(NH4)2V6MoO19(H2O)12 by measurement -> unit cell a = 9.62 Å, b = 16.25 Å, c = 6.24 Å
ZnSeO3(H2O)2 (monoclinic) by measurement -> unit cell a = 6.45 Å, b = 8.8 Å, c = 7.65 Å
Na2GdO(PO4) (powder, orthorhombic) by measurement -> unit cell a = 14.709 Å, b = 10.661 Å, c = 13.081 Å
CaAl2(Si2O7)(OH)2(H2O) (lawsonite) by measurement -> unit cell a = 8.79 Å, b = 5.84 Å, c = 13.12 Å
K2OsO2Cl4 by measurement -> unit cell a = 7 Å, c = 8.77 Å
CsCl (simple cubic) by measurement -> unit cell a = 4.11 Å
MgH2 (P42/mnm, α, rutile type) by measurement -> unit cell a = 4.503 Å, c = 3.012 Å
RhF3 (R-3c) by measurement -> unit cell a = 4.888 Å, c = 13.55 Å
Na2SO4 (thenardite) by measurement -> unit cell a = 5.85 Å, b = 12.29 Å, c = 9.75 Å
MgLa2GeO6 (Pm-3m, perovskite) by measurement -> unit cell a = 3.9 Å
NiSO4(H2O)6 (monoclinic) by measurement -> unit cell a = 24.188 Å, b = 7.241 Å, c = 9.895 Å
Li2B4O7 by measurement -> unit cell a = 9.477 Å
V30Fe10Ti37Cr23 (Im-3m, bcc) by measurement -> unit cell a = 3.052 Å
N2 (P213, cubic, 21 K) by measurement -> unit cell a = 5.67 Å
FePO4(H2O)2 (strengite) by measurement -> unit cell a = 9.85 Å, b = 10.06 Å, c = 8.65 Å
AgCd (Pm-3m, B2 (CsCl type)) by measurement -> unit cell a = 3.325 Å
Li3FeN2 (fluorite-derived) by measurement -> unit cell a = 4.872 Å, b = 9.641 Å, c = 4.792 Å
Y0.5Lu0.5Ba2Cu3O7 (ceramic, oxygen content 7-delta, 298 K) by measurement -> unit cell a = 3.813 Å, b = 3.879 Å, c = 11.684 Å
Lu2Cu2O5 (Ho2Cu2O5 type) by measurement -> unit cell a = 12.35 Å, b = 10.698 Å, c = 3.405 Å
LiCo0.5Ti1.5O4 (spinel) by measurement -> unit cell a = 8.36 Å
CdLa2O2Se2 (tetragonal) by measurement -> unit cell a = 4.066 Å
Sr8LaNd(PO4)4(SiO4)2F2 (P63/m, powder, apatite) by measurement -> unit cell a = 9.725 Å, c = 7.271 Å
Pb2Te3O8 (orthorhombic, axis setting with a = 714, b = 1877 pm) by measurement -> unit cell c = 19.49 Å
Co1.4Mo6Se8 (R-3, rhombohedral, hexagonal axes) by measurement -> unit cell a = 9.69 Å, c = 11.1 Å